Experimental results

compound & method & saturation moment per atom [μB] \\
\hline
HoFe3H3.6 (extrapolated to infinite field from 21 kOe) & experiment & 0.333 \\
CrTe (P63/mmc, NiAs type) & experiment & 1.23 \\